Sn (polycrystal, 99.8% Sn, annealed sheet) | measured | Vickers hardness 7.2 kgf/mm²
TiC (Fm-3m, NaCl type) | measured | Vickers hardness 3100 kgf/mm²
Hf (P63/mmc, hcp) | measured | Vickers hardness 190 kgf/mm²
GeSe (microhardness, 50-100 g load, 298 K) | measured | Vickers hardness 86 kgf/mm²
Pt (film, aqueous alkaline electroplated, as deposited) | measured | Vickers hardness 120 kgf/mm²
C (Fd-3m, (001) face, diamond, natural type IIa, 1 kg load, along <110>, 293 K) | measured | Vickers hardness 9300 kgf/mm²
Ti50Be40Zr10 (amorphous) | measured | Vickers hardness 730 kgf/mm²
Mg24Y5 (second-phase crystals in Mg alloy, 523 K) | measured | Vickers hardness 196 kgf/mm²